Measured properties

As measured, CdGeAs2 is found to have an elastic constant C44 of 43.2 GPa. As measured, SiO2 (α-quartz, adiabatic, constant field, 298 K) is found to have an elastic constant C44 of 58.2 GPa. As measured, TlCl (cubic, 298 K) is found to have an elastic constant C44 of 7.84 GPa. AlN was studied experimentally, and its elastic constant C44 equals 125 GPa. Si (598 K) was studied experimentally, and its elastic constant C44 equals 77.33 GPa. As measured, Mg2SiO4 (Fd-3m, ringwoodite (γ)) is found to have an elastic constant C44 of 131 GPa. As measured, PbMoO4 (I41/a, 298 K) is found to have an elastic constant C44 of 26.7 GPa. AgCl (cerargyrite, 298 K) was studied experimentally, and its elastic constant C44 equals 6.25 GPa.